| formula | static permittivity, measured |
|---|---|
| CdS (P63mc, wurtzite, unclamped, in the basal plane) | 9.35 |
| Sr3ZnTa2O9 (ceramic, perovskite, microwave, about 7 GHz) | 28 |
| Pb0.91La0.09(Zr0.65Ti0.35)0.9775O3 (film, perovskite, 0.1-100 kHz, 0.45 um fine-grained sol-gel film on platinised Si, 298 K) | 120 |
| Ba0.6La4Ti3.6O13.8 (ceramic, microwave frequency) | 45 |
| Ba6Nb4ZrO18 (ceramic, microwave frequency) | 35.9 |
| K3Li2Ta1.65Nb3.35O15 (tetragonal tungsten bronze, along c, 298 K) | 207 |
| Nd2Ti2O7 (ceramic, microwave) | 36 |
| Al2O3 (sapphire, microwave substrate, anisotropic) | 9.4 |
| Sr(Sm0.5Nb0.5)O3 (ceramic, microwave) | 36 |
| ZrO2 (film, approximate, gate dielectric film) | 25 |
| CaCO3 (calcite, static (infinite wavelength), along c) | 7.56 |
| Pb(Mn0.02Nb0.04Zr0.4512Ti0.4888)O3 (film, clamped, eps33, single-crystal film on MgO) | 100 |
| Ti0.95Zr0.05O2 (P42/mnm, ceramic, rutile, microwave frequency, 89% dense) | 101 |
| Na0.475K0.475Ca0.05Nb0.95Ti0.05O3 (ceramic, perovskite, at 10 kHz) | 1316 |
| Si (Fd-3m, diamond, at 1 MHz) | 12 |
| Ge (at 500 Hz-30 GHz, 298 K) | 15.8 |
| PbCl2 (Pnma, C23, at 5 MHz) | 33.5 |
| SiO2 (amorphous, fused silica, at 1 MHz, 673 K) | 3.9 |
| Se (trigonal, class 32, in the basal plane) | 8 |
| KI (temperature doubtful, printed as about 20 K) | 5.1 |
| Ba(Ho0.5Ta0.5)O3 (ceramic, microwave frequency) | 39.6 |
| C (Fd-3m, film, diamond, high-quality CVD film) | 5.6 |
| CaSO4(H2O)2 (gypsum, at radio frequencies, along c) | 5.4 |
| Pb0.94Sr0.06(Ti0.47Zr0.53)O3 (ceramic, poled, clamped (constant strain), in the basal plane) | 730 |
| SiC (substrate material) | 9.7 |
| SiC (3C) | 9.6 |
| Ba4Nd7.9333Bi1.4Ti18O54 (ceramic, at microwave frequency) | 99.1 |
| CaF2 (microwave, hundreds of MHz to tens of GHz) | 6.5 |
| Y2BaCu0.6Mg0.4O5 (ceramic, at 12.9 GHz) | 7.4 |
| Al2O3 (ceramic, at 10 GHz, 99.7% pure, 298 K) | 9.5 |
| Bi4Ti3O12 (ceramic, approximate) | 180 |
| GaAs (resistivity 1e7 ohm cm) | 12.3 |